According to lab measurements, SiC (F-43m, 3C) has a static permittivity of 9.75. According to lab measurements, Ba3MgTa2O9 (ceramic, perovskite, at 10 GHz, commercial ceramic) has a static permittivity of 24. In the laboratory, Ba0.88Bi0.12Ni0.0804Nb0.0396Ti0.88O3 (ceramic) shows a static permittivity of 1250. In the laboratory, BaSm1.8La0.2Ti5O14 (ceramic, at microwave frequency) shows a static permittivity of 90.7. According to lab measurements, Ca0.2Li0.34Nd0.38La0.04TiO3 (ceramic, at microwave frequency) has a static permittivity of 133. According to lab measurements, ZrO2 (film, crystalline anodic oxide film) has a static permittivity of 23. According to lab measurements, Mg2Co2Nb2O9 (ceramic, ordered corundum-type, at microwave frequencies) has a static permittivity of 13.2. In the laboratory, La3Ga5SiO14 (langasite, in the basal plane) shows a static permittivity of 18.92. According to lab measurements, LiNbO3 (unclamped, congruent Li/Nb=0.972, along c) has a static permittivity of 27.8. According to lab measurements, Al2O3 (film, capacitor dielectric) has a static permittivity of 9.6. According to lab measurements, Ba(CoTi)1.2Fe9.6O19 (ceramic, M-type hexaferrite, at 10 MHz, 3 wt% Bi2O3 and 0.25 wt% Nb2O5 additives, 5.0% porosity) has a static permittivity of 15.83. In the laboratory, Si (DC) shows a static permittivity of 11.9. According to lab measurements, Ge has a static permittivity of 16.6. In the laboratory, HfO2 (film, approximate, MBD film on Ge(001), low frequency (20 Hz)) shows a static permittivity of 25. According to lab measurements, Ba0.85Ca0.15Zr0.1Ti0.9O3 (film, tetragonal, at 1 kHz, maximum near zero bias, epitaxial film on SrTiO3, along [111], 298 K) has a static permittivity of 459. According to lab measurements, Al2O3 (alumina) has a static permittivity of 10.